Values from experiment

composition, source, diffusion prefactor D0 [cm²/s]
"NbNi3 (for Nb, 1543 to 1623 K)", lab-measured, 240
"Ti (for Ga, 873 to 1133 K)", lab-measured, 0.00044
"Pb (self-diffusion, for Pb)", lab-measured, 1.37
"CsCl (for Cl, 550 to 730 K)", lab-measured, 1.51